Experimental results

composition	Curie temperature (experimental) [K]
BaFeO2.95 (approximate)	190
Y2Ni17	160
Tm0.78Lu0.22	11
NiCr0.9Fe1.1O4 (ceramic, nanocrystalline)	678
Mg1.3Fe1.4Ti0.3O4 (Fd-3m, polycrystal, spinel, slowly cooled)	460
In0.93Mn0.07As (film, approximate, 9 nm p-type layer on AlSb)	35
Pr3Tl (Pm-3m, polycrystal, Cu3Au type)	11.6
Co2VO4	160
YNi5 (amorphous)	27
MnCu2In (Fe3Al type)	500
La0.7Sr0.3MnO3 (rhombohedral perovskite)	380
UP0.25S0.75 (Fm-3m, rocksalt)	167
Tb (transition from helical antiferromagnet to ferromagnet)	223
SmCo4B4	176
MnFeP0.45As0.55 (approximate)	306
CeCo10Fe2B6	85
GdCo2	408
TiBe1.7Cu0.3	11
Y3Al0.333Fe4.667O12 (garnet)	497
Co (fcc)	1390
Au4Mn (I4/m, Ni4Mo type (ordered))	370
K0.058V(Cr(CN)6)0.79(SO4)0.058(H2O)0.93	372
NdFe11TiN1.5	740
Y3Fe5O12 (Ia-3d, garnet)	570